In the laboratory, SiO2 (low quartz (trigonal, called β in source)) shows a linear thermal expansion coefficient of 12.3 10⁻⁶/K.